Q: What magnetic order has been measured for Eu4P2Se?
A: ferromagnetic.

Q: What magnetic order has been measured for Rb2CuF4 (I4/mmm, K2NiF4 type)?
A: ferromagnetic.

Task: give the experimental result for Nd1.143Fe4B4.
Answer: magnetic order ferromagnetic

Task: give the experimental result for ErRh4B4 (moments perpendicular to tetragonal c-axis).
Answer: magnetic order ferromagnetic

Q: What magnetic order has been measured for Cr (incommensurate spin structure)?
A: antiferromagnetic.

Q: What magnetic order has been measured for HoN (NaCl type)?
A: ferromagnetic.

Task: give the experimental result for ErSb (Fm-3m, NaCl type).
Answer: magnetic order antiferromagnetic

Q: What magnetic order has been measured for Rb2FeCl5(H2O)?
A: antiferromagnetic.

Task: give the experimental result for GdNiGe2 (Cmcm, CeNiSi2 type).
Answer: magnetic order antiferromagnetic

Task: give the experimental result for NaCrS2.
Answer: magnetic order antiferromagnetic

Task: give the experimental result for Fe2O3 (R-3c, hematite (α), below 263 K; weak ferromagnetism above).
Answer: magnetic order antiferromagnetic

Task: give the experimental result for Ga0.963Mn0.037As (film, p-type, as-grown epitaxial film, not hydrogen-passivated, 20 K).
Answer: magnetic order ferromagnetic